Measured properties

[experimental] Pt (film, thin-film sensor, unstrained, 298 K): resistivity = 30 μΩ cm